{"formula": "Mg6(OH)8Si4O10 (chrysotile)", "source": "experimental", "unit cell": "a = 5.34 Å, b = 9.25 Å, c = 14.65 Å"}
{"formula": "CdSn3Te4 (film, rock salt)", "source": "experimental", "unit cell": "a = 6.24 Å"}
{"formula": "Zr6CoAl2 (P-62m, powder, β1-K2UF6 type)", "source": "experimental", "unit cell": "a = 7.93 Å, c = 3.31 Å"}
{"formula": "Ag3Al (P4132, β', A13)", "source": "experimental", "unit cell": "a = 6.94 Å"}
{"formula": "PbCO3 (aragonite type (cerussite), 299 K)", "source": "experimental", "unit cell": "a = 6.15 Å, b = 8.44 Å, c = 5.2 Å"}
{"formula": "Mg3Si2O5(OH)4 (orthochrysotile 2Orcl)", "source": "experimental", "unit cell": "b = 9.25 Å"}
{"formula": "ScFe0.30Al1.70 (P63/mmc, MgZn2 type)", "source": "experimental", "unit cell": "a = 5.3 Å, c = 8.59 Å"}
{"formula": "SiC (33R, 300 K)", "source": "experimental", "unit cell": "c = 82.94 Å"}
{"formula": "Ca3(Co0.986Ga0.014)2O6 (hexagonal cell, 298 K)", "source": "experimental", "unit cell": "a = 9.09 Å, c = 10.44 Å"}
{"formula": "La4O4Se3 (orthorhombic)", "source": "experimental", "unit cell": "a = 8.55 Å, b = 13.12 Å, c = 4.1 Å"}
{"formula": "Ca1.2Sr0.8CuF6 (Bbam)", "source": "experimental", "unit cell": "a = 5.54 Å, b = 5.54 Å, c = 16.1 Å"}
{"formula": "GdCo2B2 (I4/mmm, 298 K)", "source": "experimental", "unit cell": "c = 9.53 Å"}
{"formula": "Hg4GeS6 (low-temperature monoclinic)", "source": "experimental", "unit cell": "b = 7.13 Å"}
{"formula": "Mo8O23 (average structure)", "source": "experimental", "unit cell": "a = 16.88 Å, b = 4.05 Å, c = 13.39 Å"}
{"formula": "CaSrV2O6(OH)2 (metadelrioite, triclinic)", "source": "experimental", "unit cell": "a = 7.34 Å, b = 8.38 Å, c = 5.12 Å"}
{"formula": "Y2Co17 (R-3m, Th2Zn17 type)", "source": "experimental", "unit cell": "a = 8.34 Å, c = 12.19 Å"}